Values from experiment

Task: give the experimental result for SiC (P63mc, (0001) face, 4H, n-type, as-deposited contact, with Pd).
Answer: Schottky barrier for electrons 1.2 eV

Task: give the experimental result for SiC (P63mc, (0001) face, 4H, n-type, with Ti).
Answer: Schottky barrier for electrons 1.2 eV

Task: give the experimental result for Ge ((111) face, 2.5e+15 carriers per cm³, Sb-doped n-type, mean of Gaussian distribution over contacts, with Pd, 298 K).
Answer: Schottky barrier for electrons 0.46 eV

Q: What Schottky barrier for electrons has been measured for GaN (film, MOCVD, as-grown surface, with WSi0.8)?
A: 0.55 eV.

Q: What Schottky barrier for electrons has been measured for GaAs ((110) face, n-type, atomically clean surface, with Pb, 300 K)?
A: 0.83 eV.

Task: give the experimental result for ZnO ((000-1) face, O-polar, ideality factor 1.03, with Au).
Answer: Schottky barrier for electrons 0.6 eV

Q: What Schottky barrier for electrons has been measured for Si ((111) face, n-type, with PtSi)?
A: 0.83 eV.

Q: What Schottky barrier for electrons has been measured for Si (n-type; contact is a silicide of the listed metal, with Ta)?
A: 0.59 eV.